Values from experiment

Q: What bond length has been measured for CaAl2Si2O8 (anorthite, mean, tetrahedral Si, for Si-O)?
A: 1.614 Å.

Q: What bond length has been measured for TaFeTe4 (C2/m, α, for Fe-Te, 295 K)?
A: 2.618 Å.

Q: What bond length has been measured for I2 (intramolecular distance in the solid, for I-I)?
A: 2.72 Å.

Q: What bond length has been measured for Tl0.96Pb0.04Sr2CuO4.65 (Pmmm, orthorhombic 1201, for Cu-O)?
A: 1.837 Å.

Task: give the experimental result for BaCl2 (Fm-3m, fluorite, for Ba-Cl).
Answer: bond length 3.18 Å

Task: give the experimental result for In5S4 (shorter of two In-In distances, for In-In).
Answer: bond length 2.76 Å

Task: give the experimental result for U2N2As (P-3m1, Ce2O2S type, mean of 4 bonds, for U-N).
Answer: bond length 2.31 Å

Q: What bond length has been measured for MgSiO3 (powder, perovskite type, average over octahedron, for Si-O)?
A: 1.79 Å.

Q: What bond length has been measured for BaMnF4 (Cmc21, shortest, for Mn-F)?
A: 2.039 Å.

Task: give the experimental result for TeAuCl7 (P-1, shortest of three Te-Cl bonds, for Te-Cl).
Answer: bond length 2.291 Å

Q: What bond length has been measured for K2Cd(NO2)4 (second nitrite ligand, shorter bond, for Cd-O)?
A: 2.39 Å.

Task: give the experimental result for SrO (for Sr-O).
Answer: bond length 2.581 Å

Task: give the experimental result for VS (NiAs type, for V-S).
Answer: bond length 2.42 Å

Q: What bond length has been measured for NiAs2 (Pnnm, h, marcasite type, for As-As, 298 K)?
A: 2.447 Å.

Q: What bond length has been measured for Si (diamond structure, for Si-Si)?
A: 2.35 Å.

Q: What bond length has been measured for PdF4 (ZrCl4 type, shortest of the inequivalent bonds, for Pd-F)?
A: 1.91 Å.